Reported measurements

## Au2S (S 2p, C 1s = 285 eV reference, for S)
Measured results
core-level binding energy: 163.3 eV

## Si3N4 (powder, Si 2p, SiN4 component, powder calcined in air at 600 C, for Si)
Measured results
core-level binding energy: 101.36 eV

## PbSiO3 (4f7/2, for Pb)
Measured results
core-level binding energy: 138.45 eV

## Ni(OH)2 (2p3/2, for Ni)
Measured results
core-level binding energy: 856.5 eV

## LiMn2O4 (spinel, Mn4+ component, minor second phase, for Mn)
Measured results
core-level binding energy: 642.76 eV

## Lu (4d5/2, for Lu)
Measured results
core-level binding energy: 196.3 eV

## WC (film, 4f7/2, CVD film, for W)
Measured results
core-level binding energy: 31.77 eV

## Zn (2p3/2, for Zn, 298 K)
Measured results
core-level binding energy: 1021.7 eV